| compound | unit cell, experimental |
|---|---|
| Li3PO4 (powder, β) | a = 6.115 Å, b = 5.239 Å, c = 4.854 Å |
| NH4HgCl2(SCN) | c = 9.19 Å |
| CeBe1.4Al2.6 (I4/mmm, BaAl4 type) | a = 4.16 Å, c = 10.59 Å |
| TeO2 (P41212, paratellurite) | a = 4.812 Å, c = 7.616 Å |
| NdRh2Sn4 | a = 18.535 Å, b = 4.463 Å, c = 7.229 Å |
| Al2(OH)3(PO4)(H2O) (senegalite) | a = 7.675 Å, b = 9.711 Å, c = 7.635 Å |
| C (3R graphite) | a = 2.456 Å |
| Cu2SnS3 (tetragonal) | a = 5.413 Å |
| DyMnB4 (YCrB4 type, 298 K) | a = 5.897 Å |
| Li8Al6Si6O24Cl2 (sodalite) | a = 8.444 Å |
| BaY0.5U0.5O3 ((NH4)3FeF6 type) | a = 8.69 Å |
| CoS2 (Pa-3, cattierite (pyrite type)) | a = 5.539 Å |
| Li2RbC60 (fcc) | a = 13.896 Å |
| CuMn2O4 (Fd-3m, spinel) | a = 8.34 Å |
| Li0.5Al2.5O4 (spinel, partly disordered cations, Li0.18Al0.82 on tetrahedral sites) | a = 7.921 Å |
| TiN (cubic) | a = 4.239 Å |